Experimental results

compound & method & refractive index \\
\hline
ZnTe (F-43m, at 700 nm, zincblende) & experiment & 2.9 \\
Al2O3 (R-3c, at 589 nm, corundum, natural blue sapphire, Jiangsu, along c) & experiment & 1.8 \\